FeAs by measurement -> density 7.8 g/cm³